Experimental results

According to lab measurements, CaSO4(H2O)2 (gypsum, 298 K) has an elastic constant C11 of 78.6 GPa. In the laboratory, InSb (F-43m, zincblende, 600 K) shows an elastic constant C11 of 59.06 GPa. According to lab measurements, Na (78 K) has an elastic constant C11 of 8.21 GPa. According to lab measurements, Al65Cu20Fe15 (icosahedral quasicrystal, 298 K) has an elastic constant C11 of 195 GPa. In the laboratory, Zn (hexagonal, 77 K) shows an elastic constant C11 of 176.77 GPa. According to lab measurements, Pu0.967Ga0.033 (Fm-3m, δ (fcc), δ-Pu stabilised with 1 wt% Ga, 300 K) has an elastic constant C11 of 36.28 GPa. In the laboratory, CaF2 (80 K) shows an elastic constant C11 of 172 GPa. According to lab measurements, NaClO3 (cubic) has an elastic constant C11 of 49.6 GPa. According to lab measurements, GaAs (F-43m, zincblende) has an elastic constant C11 of 120.9 GPa. According to lab measurements, MgSiO3 (protoenstatite, 298 K) has an elastic constant C11 of 213 GPa. In the laboratory, Re (adiabatic, 298 K) shows an elastic constant C11 of 612.6 GPa. In the laboratory, LaF3 (298 K) shows an elastic constant C11 of 180 GPa. According to lab measurements, TiO2 (P42/mnm, rutile, 298 K) has an elastic constant C11 of 271.43 GPa. In the laboratory, AgI (β (hexagonal), constant electric field, 298 K) shows an elastic constant C11 of 29.3 GPa. According to lab measurements, NiSO4(H2O)6 (tetragonal) has an elastic constant C11 of 32.1 GPa. In the laboratory, Ni (bulk value) shows an elastic constant C11 of 241 GPa. According to lab measurements, Ag0.98Cd0.02 has an elastic constant C11 of 121.6 GPa. In the laboratory, Cr shows an elastic constant C11 of 347 GPa. According to lab measurements, KI (Fm-3m, NaCl type, adiabatic, 298 K) has an elastic constant C11 of 27.71 GPa. In the laboratory, Th (300 K) shows an elastic constant C11 of 75.3 GPa. In the laboratory, Li (78 K) shows an elastic constant C11 of 14.76 GPa. According to lab measurements, V (cubic, 300 K) has an elastic constant C11 of 227.95 GPa. In the laboratory, Al2SiO5 (andalusite) shows an elastic constant C11 of 233.4 GPa. According to lab measurements, (ZrO2)0.9(Y2O3)0.1 (cubic) has an elastic constant C11 of 395 GPa. According to lab measurements, Pd (Fm-3m, fcc, 298 K) has an elastic constant C11 of 227.1 GPa. In the laboratory, Au0.9028Ni0.0972 (Fm-3m, A1, adiabatic, 298 K) shows an elastic constant C11 of 192.3 GPa. According to lab measurements, CsI (298 K) has an elastic constant C11 of 24.46 GPa. According to lab measurements, MgO (Fm-3m, rock-salt) has an elastic constant C11 of 292 GPa. According to lab measurements, W (bcc) has an elastic constant C11 of 501 GPa. According to lab measurements, Zn (hexagonal, 298 K) has an elastic constant C11 of 165 GPa. In the laboratory, Mg2SiO4 (forsterite (olivine)) shows an elastic constant C11 of 328.4 GPa. In the laboratory, InAs0.91Sb0.09 shows an elastic constant C11 of 73.7 GPa.